Values from experiment

## Fe (Im-3m, film, bcc, 1 nm film on V(110), 80 K)
Measured results
saturation moment per atom: 1.3 μB

## CrAs (F-43m, film, zincblende, epitaxial on GaAs(001), field in plane, 300 K)
Measured results
saturation moment per atom: 1.5 μB

## CuCr2Se3Br (Fd-3m, spinel)
Measured results
saturation moment per atom: 0.75 μB

## Ti0.97Co0.03O2 (P42/mnm, film, rutile, vacuum annealed, oxygen deficient, on sapphire)
Measured results
saturation moment per atom: 0.0068 μB

## Mn3.1Ga0.9N (Pm-3m, perovskite, 0 K)
Measured results
saturation moment per atom: 0.131 μB

## LiFeTiO4 (spinel, quenched from 1000 °C)
Measured results
saturation moment per atom: 0.02 μB

## Gd2Co14B (4.2 K)
Measured results
saturation moment per atom: 0.341 μB

## Gd2Fe17 (R-3m, polycrystal, Th2Zn17 type, at room temperature, not ground state, 300 K)
Measured results
saturation moment per atom: 0.9263 μB

## HoFe3H3.6 (extrapolated to infinite field from 21 kOe)
Measured results
saturation moment per atom: 0.333 μB

## Fe3O4
Measured results
saturation moment per atom: 0.6 μB

## Lu2Fe14B (at 14 T, 4.2 K)
Measured results
saturation moment per atom: 1.66 μB

## EuRu4P12 (Im-3, filled skutterudite, near saturation at 0.3 T, 2 K)
Measured results
saturation moment per atom: 0.35 μB

## NiFe1.75Al0.25O4 (annealed, extrapolated to 0 K)
Measured results
saturation moment per atom: 0.186 μB

## Ba2Co2Fe28O46 (X-type)
Measured results
saturation moment per atom: 0.594 μB

## LaCo5 (4.2 K)
Measured results
saturation moment per atom: 1.18 μB

## Tb (α', near 0 K)
Measured results
saturation moment per atom: 9.34 μB

## Fe78Si9B13 (amorphous, as-quenched, extrapolated to 0 K)
Measured results
saturation moment per atom: 1.57 μB

## CoFe2O4 (spinel, in the basal plane, 300 K)
Measured results
saturation moment per atom: 0.51 μB

## MnCr2S4 (Fd-3m, spinel, at 10 kOe, 4.2 K)
Measured results
saturation moment per atom: 0.181 μB

## Fe (saturation, low temperature)
Measured results
saturation moment per atom: 2.22 μB

## CrVF5
Measured results
saturation moment per atom: 0.123 μB

## YFe11Ti (I4/mmm, ThMn12 type)
Measured results
saturation moment per atom: 1.46 μB

## Zn0.85Co0.15Al0.01O (film)
Measured results
saturation moment per atom: 0.006 μB

## Gd (α, along 30° from c, 0 K)
Measured results
saturation moment per atom: 7.63 μB